| formula | band gap [eV], experimental |
|---|---|
| CdSb (indirect, less perfect crystal, infrared absorption edge) | 0.43 |
| InAs (F-43m, zincblende, direct, 77 K) | 0.41 |
| TiO2 (Pbca, brookite, approximate) | 3.2 |
| Zn0.303Cd0.697O (hexagonal, plasma-assisted MOCVD growth) | 1.85 |